Laboratory data

By experiment, one obtains for GdBi (Fm-3m, NaCl type, for Gd) an effective paramagnetic moment of 8.03 μB. Measurements on NdRh2Si2 (for Nd) yield an effective paramagnetic moment of 3.59 μB.